MnCl2 (R-3m, CdCl2 type) by measurement -> unit cell a = 3.69 Å